Measured properties

As measured, Ti (α, hcp, 293 K) is found to have a heat capacity of 25.06 J/(mol K).
As measured, CoSi (298 K) is found to have a heat capacity of 43.6 J/(mol K).